Experimental results

Experiments find that PbO (273 K) has a heat capacity of 45.2 J/(mol K).
Experiment gives TlCl (273 K) a heat capacity of 52.2 J/(mol K).
Experiments find that MgCl2 has a heat capacity of 77.52 J/(mol K).
Experiment gives HgCl2 (298 K) a heat capacity of 73.91 J/(mol K).